Laboratory data

Fe was studied experimentally, and its Young's modulus equals 209 GPa. Nb (Im-3m, polycrystal, bcc, machined rod, 0.35 wt% Ta, 293 K) was studied experimentally, and its Young's modulus equals 105 GPa. As measured, Rb is found to have a Young's modulus of 2.3 GPa. Ta was studied experimentally, and its Young's modulus equals 190 GPa. As measured, H2O (ice, 269 K) is found to have a Young's modulus of 9.7 GPa. NaBr (polycrystal, 298 K) was studied experimentally, and its Young's modulus equals 30 GPa. As measured, AlN (bulk value) is found to have a Young's modulus of 345 GPa. Si (derived from measured stiffnesses, along [100]) was studied experimentally, and its Young's modulus equals 130 GPa. As measured, SiO2 (amorphous, fused silica, 293 K) is found to have a Young's modulus of 73 GPa. Sn (polycrystal, self-annealed, in tension) was studied experimentally, and its Young's modulus equals 44 GPa. As measured, BeO (ceramic, unoriented body, extrapolated to zero porosity, 295 K) is found to have a Young's modulus of 389 GPa. As measured, Yb0.35Co4Sb12 (polycrystal, hot-pressed) is found to have a Young's modulus of 137 GPa.